Measured properties

formula & method & Schottky barrier for electrons [eV] \\
\hline
CdS (with Ag, 300 K) & experiment & 0.56 \\
GaN (with Pt) & experiment & 0.93 \\
Si (n-type Si, silicide formed by reacting pure metal film on Si, with PtSi) & experiment & 0.87 \\
GaAs ((100) face, 1.3e+18 carriers per cm³, n-type, electrodeposited Ru contact, unannealed, with Ru, 298 K) & experiment & 1.2 \\
Si (n-type Si, polycrystalline metal, with ErSi2) & experiment & 0.39 \\
SiC (P63mc, film, (0001) face, 4H, n-type, as deposited, with Pt) & experiment & 1.8 \\
InP (n-type, ideality factor 1.94, with Au) & experiment & 0.74 \\
GaAs ((100) face, n-type, with Co) & experiment & 0.76 \\
GaAs ((100) face, n-type, clean surface, with In) & experiment & 0.76 \\
GaN (n-type, W2B5-based contact, barrier depends on annealing up to 200 C, with W2B5) & experiment & 0.65 \\
Si ((111) face, zero-bias barrier, vacuum-cleaved surface, with Al) & experiment & 0.61 \\
Si ((100) face, 60 s wet etched, effective barrier, ideality factor 2.2, with Au, 298 K) & experiment & 0.68 \\
Si ((111) face, intimate contact on vacuum-cleaved surface, with Cu) & experiment & 0.62 \\
CdTe (n-type, chemically etched (Br in methanol) surface, approximate, with Pd) & experiment & 0.7 \\
SiC (P63mc, 6H, with Co) & experiment & 1.1 \\
Si ((100) face, bottom diode of implanted Si/CoSi2/Si, ideality 1.15, with CoSi2) & experiment & 0.78 \\
Si ((111) face, laterally homogeneous, image-force corrected, with IrSi) & experiment & 0.91 \\
Si (n-type, effective barrier, annealed at 650 C, with Al) & experiment & 0.81 \\
Si ((111) face, n-type, with Mo) & experiment & 0.6 \\
GaAs (n-type, typical value, with Ag) & experiment & 0.88 \\
Si ((111) face, zero-bias barrier, vacuum-cleaved surface, with Ni) & experiment & 0.59 \\
GaAs (film, 1e+16 carriers per cm³, MOCVD-grown GaAs, metal deposited in UHV, with Pb) & experiment & 0.86 \\
InP (n-type Schottky diode, with Ti) & experiment & 0.48 \\